| formula | linear thermal expansion coefficient [10⁻⁶/K], measured |
|---|---|
| Si3N4 (amorphous, film, LPCVD, approximate) | 1.6 |
| Ti (P63/mmc, α, high purity) | 8.4 |
| SrLaAlO4 (K2NiF4 type, along c, 298 to 1273 K) | 17.75 |
| TiC (298 K) | 6.42 |
| Si3N4 (β, 293 to 1693 K) | 3.5 |
| Mo (polycrystal, stress relieved) | 4.9 |
| Si3N4 (α) | 2.75 |
| Ni (polycrystal, 273 to 373 K) | 13.1 |
| SiC (ceramic) | 4.15 |
| CdTe (F-43m, zincblende) | 4.8 |
| Cr (polycrystal) | 6.84 |
| Ni0.749Al0.225Cr0.026 (alloy prepared from pure metals, 775 K) | 15.11 |
| H2O (ice, 253 to 273 K) | 50.4 |
| MoSi2 (mean coefficient) | 8.5 |
| Er (along c, 400 K) | 19.3 |
| SiC (ceramic, typical engineering ceramic) | 5 |